Experimental results

- PbBr2: heat of fusion (experimental) 4.515 kcal/mol
- AuCd: heat of fusion (experimental) 4.3 kcal/mol